Experimental results

SrO (at 2 MHz, 273 K) was studied experimentally, and its static permittivity equals 13.3.
Ca3TaGa3Si2O14 (langasite type, along a, 290 K) was studied experimentally, and its static permittivity equals 17.2.
As measured, LiNb3O8 (ceramic, at microwave frequency) is found to have a static permittivity of 34.
As measured, LiF (dc, 298 K) is found to have a static permittivity of 9.
As measured, Pb0.65Ba0.35Zr0.7Ti0.3O3 (ceramic, relaxor, low field, approximate, 298 K) is found to have a static permittivity of 6000.
BeO (ceramic, at 1 MHz, 99.5% BeO ceramic, 773 K) was studied experimentally, and its static permittivity equals 6.9.
Al0.45O0.50N0.05 (amorphous, film, reactively sputtered, 298 K) was studied experimentally, and its static permittivity equals 8.35.
Gd2O3 (film, cubic, thin film) was studied experimentally, and its static permittivity equals 23.
NH4Cl (solid) was studied experimentally, and its static permittivity equals 6.96.
As measured, PbO (P4/nmm, tetragonal) is found to have a static permittivity of 25.9.
LiCl was studied experimentally, and its static permittivity equals 11.95.
As measured, AlAs (F-43m, zincblende, 300 K) is found to have a static permittivity of 10.9.